Reported measurements

GaAs (acceptor, neutral state ionization, for Co) by measurement -> defect level above the valence band 0.16 eV
Ge (substitutional, acceptor (-/0), for B) by measurement -> defect level above the valence band 0.01 eV
SiC (R3m, 15R, acceptor, one of inequivalent lattice sites, for Ga) by measurement -> defect level above the valence band 0.32 eV
GaN (acceptor ionization energy, for Mn) by measurement -> defect level above the valence band 1.8 eV
GaAs (double donor, +/++ transition, for As antisite (EL2)) by measurement -> defect level above the valence band 0.54 eV
InP (deep acceptor, for Cr) by measurement -> defect level above the valence band 0.96 eV
Si (acceptor, 0/- transition, for Zn) by measurement -> defect level above the valence band 0.31 eV
Si (acceptor, for Ga) by measurement -> defect level above the valence band 0.074 eV
Si (for Se) by measurement -> defect level above the valence band 0.62 eV
Si (donor, irradiated bulk Si, for C interstitial-C substitutional pair) by measurement -> defect level above the valence band 0.09 eV
GaAs (measured in a field region, temperature approximate, for Cu, 150 K) by measurement -> defect level above the valence band 0.4 eV
SiC (P63mc, 6H, acceptor, shallow Be centres at Si site, for Be) by measurement -> defect level above the valence band 0.42 eV